{"formula": "Si (n-type Si, with ReSi2)", "source": "measured", "Schottky barrier for electrons [eV]": 0.77}